Measured properties

[experimental] TiC (Fm-3m, NaCl type, 1273 K): Young's modulus = 379 GPa